- In (isothermal, 298 K): bulk modulus (lab-measured) 41.1 GPa
- LiI (Fm-3m, rock salt, isothermal, converted from adiabatic, 295 K): bulk modulus (lab-measured) 17.08 GPa
- (Fe0.8Mg0.2)2SiO4 (Fd-3m, γ (spinel), isothermal, K' fixed at 4.0, 298 K): bulk modulus (lab-measured) 208 GPa
- Fe2O3 (R-3c, hematite): bulk modulus (lab-measured) 225 GPa
- Ca0.72Na0.28Al1.72Si2.28O8 (P-1, plagioclase I-1, isothermal, K' fixed at 4): bulk modulus (lab-measured) 66.3 GPa
- Mg2SiO4 (Imma, β (wadsleyite), adiabatic, 298 K): bulk modulus (lab-measured) 174 GPa
- TlCl (Pm-3m, CsCl type, isothermal, 300 K): bulk modulus (lab-measured) 21.55 GPa
- FeS (troilite): bulk modulus (lab-measured) 82 GPa
- Np (298 K): bulk modulus (lab-measured) 118 GPa
- Fe2SiO4 (isothermal, isotropic average, 700 K): bulk modulus (lab-measured) 126.1 GPa
- U (polycrystal, γ-extruded, 298 K): bulk modulus (lab-measured) 116 GPa
- TiO2 (tetragonal, adiabatic): bulk modulus (lab-measured) 210 GPa